| composition | unit cell, experimental |
|---|---|
| AsSI (monoclinic) | a = 8.61 Å, b = 4.22 Å, c = 9.95 Å |